Reported measurements

composition & method & diffusion prefactor D0 [cm²/s] \\
\hline
Ge (for Ga) & experiment & 20 \\
CoO (chemical diffusion, not self-diffusion, for Co) & experiment & 0.0066 \\
Ni (chemical diffusion, 0-1.5 at% W, for W, 1423 to 1563 K) & experiment & 11.1 \\
Fe0.82Cr0.18 (for Fe, 1173 to 1673 K) & experiment & 1.34 \\
LiAl11O17 (β-Al2O3, for Li, in the basal plane, 473 to 673 K) & experiment & 0.00145 \\
Zr (Im-3m, β, bcc, for Zr) & experiment & 1.34 \\
Ca5(PO4)3F (fluorapatite, low-temperature term of two-term fit, for Ca, along c, 1000 to 1800 K) & experiment & 0.0036 \\
Ti (Im-3m, β (bcc), low-temperature range of non-Arrhenius data, for Sn, 1173 to 1523 K) & experiment & 0.00038 \\
Zr (β, for Fe, 1172 to 1886 K) & experiment & 0.0053 \\
Ag0.5Au0.5 (for Ag, 973 to 1273 K) & experiment & 0.39 \\
Fe (δ, bcc, for Fe, 1701 to 1765 K) & experiment & 2.01 \\
NaCl (for Cu, 623 to 923 K) & experiment & 33.8 \\
InSb (for In, 673 to 773 K) & experiment & 6e-07 \\
Al (chemical diffusion, 0-0.215 at% Cu, for Cu, 778 to 908 K) & experiment & 0.29 \\
Fe (for Cu, 1198 to 1323 K) & experiment & 0.19 \\
Fe32.8Co67.2 (polycrystal, fcc, for Co, 1333 to 1583 K) & experiment & 0.0315 \\